## Bi2Te3
Experimental results
density: 7.85 g/cm³